Laboratory data

KHF2 (298 K) | measured | formation enthalpy -219.98 kcal/mol